Values from experiment

compound & method & Vickers hardness [kgf/mm²] \\
\hline
MnO(OH) (manganite) & experiment & 410 \\